compound	elastic constant C11 (measured) [GPa]
Pb(Mg0.2333Nb0.4667Ti0.3)O3 (pseudo-tetragonal (4mm), poled along [001])	117